Some typical values of the band gap are 2.0 eV for osmium disulfide (OsS2), 0 eV for CsOs2O6, 0 eV for TiOsP and 0.3 eV for CeOs4P12.